Experimental results

Experiment gives GaAs (film, 5.9e+14 carriers per cm³, p-type, undoped epitaxial layer, 77 K) a hole mobility of 6400 cm²/(V s).
Experiments find that Si (impurity concentration 1e18 cm-3, 300 K) has a hole mobility of 200 cm²/(V s).
Experiment gives CoAs3 (polycrystal, 5.7e+17 carriers per cm³, skutterudite, p-type, hot-pressed, 99.6% dense, Hall, 298 K) a hole mobility of 1316 cm²/(V s).
Experiments find that GaSb (purest material, drift, 300 K) has a hole mobility of 680 cm²/(V s).
Experiment gives PtSb2 (300 K) a hole mobility of 830 cm²/(V s).
Experiments find that ZnSiAs2 (I-42d, 8e+16 carriers per cm³, p-type, vapour transport with SiCl4, Hall, 298 K) has a hole mobility of 32 cm²/(V s).
Experiments find that As2Te3 (300 K) has a hole mobility of 80 cm²/(V s).
Experiments find that In2Te3 (α, 298 K) has a hole mobility of 50 cm²/(V s).
Experiment gives C (diamond, heavy holes, 300 K) a hole mobility of 1600 cm²/(V s).
Experiment gives ZnTe (77 K) a hole mobility of 800 cm²/(V s).
Experiment gives GaSb (drift, 300 K) a hole mobility of 850 cm²/(V s).
Experiment gives InAs (298 K) a hole mobility of 240 cm²/(V s).
Experiments find that As2Te3 (lightly doped, 300 K) has a hole mobility of 80 cm²/(V s).
Experiment gives GaSb (film, 1.8e+16 carriers per cm³, undoped epilayer, highest value obtained, Hall, 77 K) a hole mobility of 1447 cm²/(V s).
Experiments find that Ge (Fd-3m, diamond, low doping, about 1e15 cm-3, 298 K) has a hole mobility of 1900 cm²/(V s).
Experiment gives Ge (Fd-3m, diamond structure, guide value for pure material, 298 K) a hole mobility of 1800 cm²/(V s).
Experiment gives ZnSb (3e+16 carriers per cm³) a hole mobility of 480 cm²/(V s).
Experiments find that CuGaSe2 (I-42d, 1e+16 carriers per cm³, p-type, 4 ohm cm, 76 K) has a hole mobility of 140 cm²/(V s).
Experiments find that Hg0.8Cd0.2Te (77 K) has a hole mobility of 700 cm²/(V s).
Experiments find that InP (F-43m, zinc blende) has a hole mobility of 190 cm²/(V s).
Experiments find that GaP (maximum (intrinsic or purest) value, 300 K) has a hole mobility of 135 cm²/(V s).
Experiments find that IrSb3 (skutterudite, 1173 K) has a hole mobility of 220 cm²/(V s).
Experiment gives InAs (film, 6e+18 carriers per cm³, Mg-doped p-type, MBE-grown, approximate, 300 K) a hole mobility of 150 cm²/(V s).
Experiment gives Se (P21/c, α-monoclinic, shallow-trap controlled, drift, 298 K) a hole mobility of 0.2 cm²/(V s).